- Cd (hP2, 298 K): unit cell (lab-measured) a = 2.98 Å, c = 5.62 Å
- Ca2SbMg4FeSi4Be2O20 (welshite): unit cell (lab-measured) a = 10.17 Å, b = 10.65 Å, c = 8.79 Å
- K7Am6F31 (R-3, Na7Zr6F31 type): unit cell (lab-measured) a = 14.94 Å, c = 10.29 Å
- CeCu2Si2 (I4/mmm, polycrystal, ThCr2Si2 type, sample with 2000 ppm Fe): unit cell (lab-measured) a = 4.1 Å, c = 9.92 Å
- C (Fd-3m, diamond): unit cell (lab-measured) a = 3.6 Å
- NaAuSn (low-temperature, E-phase, NiSiTi type, axes in Pna2_1 setting): unit cell (lab-measured) a = 7.48 Å, b = 8.09 Å, c = 4.53 Å
- Cu0.75Co0.25(OH)1.5Cl0.5 (CdI2 type): unit cell (lab-measured) a = 3.18 Å, c = 5.77 Å
- Yb2Ni10B5 (298 K): unit cell (lab-measured) a = 17.52 Å
- Ni13P3Sn8 (T4, triclinic Ni13P3Sn8 type): unit cell (lab-measured) a = 6.5 Å
- Hf2InC (P63/mmc): unit cell (lab-measured) a = 3.3 Å, c = 14.73 Å
- GaSm (CrB type): unit cell (lab-measured) b = 11.01 Å, c = 4.09 Å
- OsS2 (Pa-3, pyrite type): unit cell (lab-measured) a = 5.62 Å
- LaCoO3 (perovskite): unit cell (lab-measured) a = 3.82 Å
- Al2CdS4 (I-4, CdGa2S4 type): unit cell (lab-measured) a = 5.55 Å, c = 10.1 Å
- CuBr (α, body-centred cubic anion lattice, 758 K): unit cell (lab-measured) a = 4.59 Å
- HCN (orthorhombic, 153 K): unit cell (lab-measured) a = 4.13 Å, b = 4.85 Å, c = 4.34 Å
- Li3TiF6 (β (β-Li3VF6 type)): unit cell (lab-measured) a = 14.45 Å, b = 8.8 Å, c = 10.12 Å
- KDyP4O12 (α): unit cell (lab-measured) a = 7.23 Å, b = 8.35 Å, c = 7.91 Å
- La3Te4 (I-43d, Th3P4 type): unit cell (lab-measured) a = 9.62 Å
- KCl (Fm-3m, rock salt): unit cell (lab-measured) a = 6.26 Å
- CdLi2(PO3)4: unit cell (lab-measured) a = 9.49 Å, b = 10.15 Å, c = 9.38 Å
- TiO2 (I4/m, hollandite TiO2(H)): unit cell (lab-measured) a = 10.16 Å, c = 2.97 Å
- BaO (cubic): unit cell (lab-measured) a = 5.54 Å
- Sm2Ir2O7 (Fd-3m, pyrochlore): unit cell (lab-measured) a = 10.32 Å